Laboratory data

## Co2SiO4 (olivine, 298 K)
Lab-measured results
elastic constant C23: 103 GPa